Values from experiment

compound & method & unit cell \\
\hline
Ti0.988C0.012 (P63/mmc, α, 298 K) & experiment & a = 2.954 Å \\